Laboratory data

[measured] Bi2S3 (Pnma, orthorhombic): melting point = 775 °C
[measured] Cu2Se (Fm-3m, β, CaF2 type): melting point = 1148 °C
[measured] InAs (under dissociation pressure, 0.25 atm): melting point = 942 °C
[measured] SiO2 (Fd-3m, β-cristobalite): melting point = 1713 °C
[measured] Pu: melting point = 639 °C
[measured] Pb (face-centered cubic): melting point = 327.4 °C
[measured] CrB2: melting point = 2280 °C
[measured] SeO2 (sublimes at 317 C at 1 atm): melting point = 340 °C
[measured] Ni3Pb2S2 (shandite): melting point = 792 °C
[measured] NbC (Fm-3m, NaCl type): melting point = 3480 °C
[measured] CuTi (P4/nmm, δ, CuTi type, congruent): melting point = 984 °C
[measured] SbBr3: melting point = 96 °C
[measured] Li2Sn (incongruent): melting point = 502 °C
[measured] NiI2 (hexagonal): melting point = 780 °C
[measured] LaI2.42: melting point = 750 °C
[measured] AlB12 (α): melting point = 2050 °C
[measured] Tl6Ge2Te6 (incongruent): melting point = 416 °C
[measured] NdGaO3 (orthorhombic): melting point = 1600 °C
[measured] SeF4: melting point = -13 °C
[measured] H2O (ice, ice, at 1 atm): melting point = 0 °C
[measured] Al2O3: melting point = 2074 °C
[measured] CoS: melting point = 1180 °C
[measured] Li3N (in N2): melting point = 813 °C
[measured] NaI: melting point = 667 °C
[measured] FeSO4(H2O)7: melting point = 64 °C
[measured] BiCl3: melting point = 223.8 °C
[measured] Re (P63/mmc, hcp): melting point = 3160 °C
[measured] Al2O3 (sapphire): melting point = 2027 °C
[measured] H3OClO4 (solid): melting point = 55 °C
[measured] ZnI2: melting point = 442 °C
[measured] Au0.448Pd0.552: melting point = 1460 °C
[measured] Ca2Al2SiO7: melting point = 1596 °C